formula, source, elastic constant C11 [GPa]
CaF2 (195 K), measured, 167.5
Pd (300 K), measured, 227.1
MnO (300 K), measured, 223.5
Pt, measured, 366
Al2O3 (α), measured, 496.9
"SiO2 (β-quartz, 1000 K)", measured, 132.2
"Ag3AsS3 (trigonal, 298 K)", measured, 57
KCl (220 K), measured, 43.04
Be, measured, 292
"Co79Al10W11 (Pm-3m, L1_2, at liquid helium temperature)", measured, 271
TiNi, measured, 162.44
"NaMgF3 (orthorhombic perovskite, 298 K)", measured, 126